- Gd3C (Pm-3m, Fe4N type, cubic): unit cell (experimental) a = 5.13 Å
- Mn0.51Pd0.49 (Pm-3m, β, CsCl type, 935 K): unit cell (experimental) a = 3.15 Å
- Zr6FeAl2 (P6322): unit cell (experimental) a = 7.94 Å, c = 3.32 Å
- Zn3V2TeO10 (monoclinic): unit cell (experimental) a = 5.26 Å, b = 30.53 Å, c = 5.51 Å
- K3Cu5AlO2(AsO4)4 (dmisokolovite, monoclinic): unit cell (experimental) a = 17.08 Å, b = 5.72 Å, c = 16.53 Å
- Mg3Si4O10(OH)2 (talc): unit cell (experimental) c = 9.47 Å
- Bi2Sr2CuO6 (2201, monoclinic A2/a, some Ca on Sr site): unit cell (experimental) a = 5.4 Å, b = 5.4 Å, c = 24.3 Å
- K3Co(NO2)6: unit cell (experimental) a = 10.47 Å